FeSn (P6/mmm, B35, saturation value, first group of sextets, for Fe) by measurement -> hyperfine field 17 T